Measured properties

Experiment gives In2O3 (film, 7.4e+20 carriers per cm³, doped with 2 at.% Sn, degenerate n-type) an optical gap of 3.9 eV. Experiments find that CdS (film, chemical bath deposited, laser annealed, mixed cubic and hexagonal) has an optical gap of 2.6 eV. Experiment gives Al2O3 (α) an optical gap of 8.3 eV. Experiment gives CdTe (0 K) an optical gap of 1.6 eV. Experiments find that CdTe (film, cubic, GCT post-growth treated, 5 ppm I in bath, optical absorption, 298 K) has an optical gap of 1.5 eV. Experiment gives AgGa0.9In0.1S2 (Pt-loaded photocatalyst) an optical gap of 2.4 eV. Experiment gives TlGaSe2 (indirect exciton absorption edge, free-carrier absorption, 77 K) an optical gap of 2.1 eV. Experiment gives BiOBr (powder, Kubelka-Munk plot, indirect (exponent 1/2), UV-vis diffuse reflectance) an optical gap of 2.7 eV.